Reported measurements

Task: give the experimental result for ZnSnSb2 (second valence band).
Answer: hole mass 0.031 m_e

Task: give the experimental result for GaN (hexagonal, 300 K).
Answer: hole mass 0.8 m_e

Q: What hole mass has been measured for Ga0.7In0.3Sb (polycrystal, 300 K)?
A: 0.4 m_e.

Task: give the experimental result for In0.53Ga0.47As (film, lattice-matched to InP, light holes).
Answer: hole mass 0.051 m_e

Task: give the experimental result for Si.
Answer: hole mass 0.537 m_e

Q: What hole mass has been measured for Mg2Pb (Fm-3m, antifluorite, averaged value, semimetal, nonparabolic band, light holes)?
A: 0.04 m_e.

Task: give the experimental result for GaSb (light holes).
Answer: hole mass 0.044 m_e

Task: give the experimental result for GaSb (F-43m, zincblende, heavy holes).
Answer: hole mass 0.35 m_e

Task: give the experimental result for Si (Fd-3m, diamond, averaged over directions, heavy holes).
Answer: hole mass 0.49 m_e

Task: give the experimental result for InP (F-43m, zincblende, light holes, 110 K).
Answer: hole mass 0.12 m_e

Q: What hole mass has been measured for InSb?
A: 0.42 m_e.

Task: give the experimental result for GaAs (F-43m, zincblende, light holes, 300 K).
Answer: hole mass 0.076 m_e